Reported measurements

compound & method & Curie temperature [K] \\
\hline
Co (fcc, approximate value) & experiment & 1400 \\
Co41Ni32Al27 & experiment & 340 \\
Eu6Sr2Ga16Ge30 (type-I clathrate) & experiment & 20 \\
PrMnO3 (perovskite, off-stoichiometric, about 23% of Mn as Mn4+) & experiment & 80 \\
NdCr2Si2C (P4/mmm, polycrystal, CeMg2Si2 type) & experiment & 21 \\
Zn0.5Ge0.5Fe2O4 (Fd-3m, spinel, prepared at 950 °C in evacuated silica tube, approximate) & experiment & 250 \\
Ho3Fe5O12 (Ia-3d, garnet, ferrimagnetic ordering, listed as Neel temperature) & experiment & 567 \\
HoRh2 (Fd-3m, cubic Laves, approximate) & experiment & 16 \\
Mn2Ga & experiment & 770 \\
Mn2VAl & experiment & 760 \\
Er0.4Ho0.6Rh4B4 (reentrant superconductor, ferromagnetic transition) & experiment & 3.5 \\
EuPd2 (Fd-3m, C15) & experiment & 80 \\
MnFe0.84Co0.11P0.51Si0.45B0.04 (from heating curve in 1 T, first-order transition) & experiment & 295 \\
Co3B (orthorhombic) & experiment & 747 \\
YbFe0.8Ni0.2O2.8F0.2 & experiment & 615 \\
Nd0.7Sr0.3MnO3 (approximate value) & experiment & 200 \\
Nd0.5Gd1.5Fe16CoN2.9 (R-3m, powder, Th2Zn17 type) & experiment & 813 \\
Ba5Co2Ti3Fe12O31 (18H) & experiment & 495 \\
ErRh4B4 (on cooling, first-order with hysteresis) & experiment & 0.93 \\
Zr(Fe0.6Mn0.4)2 (approximate) & experiment & 115 \\
Sn0.95Co0.05O2 (film, dilute doped film, impurity phases not excluded) & experiment & 650 \\
BaAl4Fe8O19 & experiment & 514 \\
Dy (P63/mmc, hcp) & experiment & 88 \\
Ni52Mn25Ga23 (austenite, austenite phase, extrapolated spontaneous magnetisation) & experiment & 358 \\